Values from experiment

## TiN (film, hard coating on cutting tool)
Lab-measured results
Vickers hardness: 2500 kgf/mm²

## B
Lab-measured results
Vickers hardness: 2646 kgf/mm²

## Rh
Lab-measured results
Vickers hardness: 120 kgf/mm²

## Ag3AuTe2 (petzite, 30 g load, mean of natural mineral grains)
Lab-measured results
Vickers hardness: 46.7 kgf/mm²

## TiSi2
Lab-measured results
Vickers hardness: 890 kgf/mm²

## HfB2 (hexagonal)
Lab-measured results
Vickers hardness: 2900 kgf/mm²

## Si3N4 (β (hexagonal))
Lab-measured results
Vickers hardness: 2500 kgf/mm²

## Ti3Al (P63/mmc, polycrystal, DO19, homogenised, 300 g load)
Lab-measured results
Vickers hardness: 250 kgf/mm²

## VC
Lab-measured results
Vickers hardness: 2100 kgf/mm²

## W0.53NbMoTa (polycrystal, bcc, as laser-clad deposit, some gas porosity)
Lab-measured results
Vickers hardness: 497.6 kgf/mm²

## Mg (polycrystal, selective laser melted)
Lab-measured results
Vickers hardness: 48.3 kgf/mm²

## SiO2 (amorphous, vitreous silica)
Lab-measured results
Vickers hardness: 710 kgf/mm²

## Nb2C
Lab-measured results
Vickers hardness: 2100 kgf/mm²

## Mo2C (close-packed hexagonal)
Lab-measured results
Vickers hardness: 2000 kgf/mm²

## CaCO3 (Pnma, aragonite)
Lab-measured results
Vickers hardness: 280 kgf/mm²

## Tc (P63/mmc, hcp, annealed at 950 °C)
Lab-measured results
Vickers hardness: 151 kgf/mm²

## Nb (polycrystal, HV 10, as sintered from hydride powder 2000 °C 10 h, not worked)
Lab-measured results
Vickers hardness: 64 kgf/mm²

## HfN
Lab-measured results
Vickers hardness: 1700 kgf/mm²

## FeOOH (γ, lepidocrocite)
Lab-measured results
Vickers hardness: 400 kgf/mm²

## CaAl4O7 (monoclinic)
Lab-measured results
Vickers hardness: 1100 kgf/mm²

## TaB2 (highest reported value, mostly sintered specimens)
Lab-measured results
Vickers hardness: 2500 kgf/mm²

## As8S9 (P2/c, alacranite, 20 g load)
Lab-measured results
Vickers hardness: 69 kgf/mm²

## TiN (film, typical hard coating on cutting tools, ±400)
Lab-measured results
Vickers hardness: 2500 kgf/mm²

## ZrB2 (HV 0.05 (50 gf load))
Lab-measured results
Vickers hardness: 2250 kgf/mm²

## Mo (polycrystal, microhardness, sheet rolled 90% then annealed 2 h at 1000 C)
Lab-measured results
Vickers hardness: 210.81 kgf/mm²

## Si (load-independent, corrected for elastic recovery)
Lab-measured results
Vickers hardness: 920 kgf/mm²

## MgZn (second-phase crystals in Mg alloy, 293 K)
Lab-measured results
Vickers hardness: 271 kgf/mm²

## Al2O3 (ceramic, grit, conventionally sintered 1500 C/15 min, density 3.89 g/cm3)
Lab-measured results
Vickers hardness: 1885 kgf/mm²

## Fe2O3 (R-3c, hematite, 100 g load)
Lab-measured results
Vickers hardness: 1038 kgf/mm²

## W (annealed)
Lab-measured results
Vickers hardness: 450 kgf/mm²

## ZnS (sphalerite, natural mineral, 100 g load)
Lab-measured results
Vickers hardness: 198 kgf/mm²

## (NiO)0.300(ZnO)0.198(Fe2O3)0.502 (ceramic, hot-pressed)
Lab-measured results
Vickers hardness: 750 kgf/mm²